formula & method & magnetic order \\
\hline
EuC6 (stage 1 graphite intercalation compound, αβ stacking, frustrated triangular Eu lattice, spins in plane) & experiment & antiferromagnetic \\
FeGe (4.2 K) & experiment & antiferromagnetic \\
CrBr3 (monolayer) & experiment & ferromagnetic \\
Ni(SbF6)2 (at about 10 K) & experiment & antiferromagnetic \\